Measured properties

EuGe2 (against Eu2O3, for Eu, 295 K) | measured | isomer shift -11.5 mm/s
EuSe (Fm-3m, rock-salt, against Eu3+ in samarium oxide, Eu-151 21.6 keV, for Eu) | measured | isomer shift -12.7 mm/s
Fe5C2 (χ (Hägg carbide), relative to Fe; site with 184 kOe field, for Fe) | measured | isomer shift 0.3 mm/s
SbF3 (relative to 121Sb in SnO2, for Sb, 77 K) | measured | isomer shift -14.6 mm/s
Li2Sn5 (relative to BaSnO3, 2d site, for Sn, 298 K) | measured | isomer shift 2.23 mm/s
Fe1.56Al0.44(SO4)3 (powder, mikasaite, relative to alpha-Fe; natural mineral, for Fe, 77 K) | measured | isomer shift 0.56 mm/s
FeN0.098 (austenite (fcc), vs α-Fe at RT; Fe with 1 N neighbour; random-structure fit, for Fe) | measured | isomer shift 0.15 mm/s
Na2Fe(CN)5(H2O) (relative to sodium nitroprusside, for Fe, 298 K) | measured | isomer shift 0.12 mm/s
EuF3 (powder, relative to EuS, 151Eu resonance, for Eu) | measured | isomer shift 11.8 mm/s
CaLaBaCu2.91Fe0.09O7 (P4/mmm, relative to metallic Fe at RT; doublet B, Fe at Cu(1) site, fivefold pyramidal oxygen coordination, for Fe, 298 K) | measured | isomer shift 0.068 mm/s
I2 (129I, relative to ZnTe source, for I) | measured | isomer shift 0.83 mm/s
SnCl4 (relative to SnO2, for Sn) | measured | isomer shift 0.8 mm/s